Reported measurements

Researchers measured Mg0.84Fe0.16SiO3 (orthorhombic (bronzite)) and found that its elastic constant C33 is 206 GPa. When Cd is measured, the elastic constant C33 is 49.9 GPa. When SiO2 (quartz, 298 K) is measured, the elastic constant C33 is 107.1 GPa. When Al4SiO8 (mullite, rounded value, 298 K) is measured, the elastic constant C33 is 350 GPa. Researchers measured LiTaO3 (trigonal) and found that its elastic constant C33 is 279.8 GPa. When NH3SO3 (orthorhombic, 293 K) is measured, the elastic constant C33 is 41.83 GPa. Researchers measured MgCd3 (P63/mmc) and found that its elastic constant C33 is 50 GPa. When Ho (P63/mmc, α, hcp, adiabatic, 300 K) is measured, the elastic constant C33 is 80.15 GPa. Researchers measured Al2O3 (R-3c, 300 K) and found that its elastic constant C33 is 498.1 GPa. Researchers measured SiC (P63mc, 6H) and found that its elastic constant C33 is 549 GPa. When SrSO4 (celestine, 293 K) is measured, the elastic constant C33 is 128.6 GPa. When CaCO3 (R-3c, calcite) is measured, the elastic constant C33 is 84.3 GPa.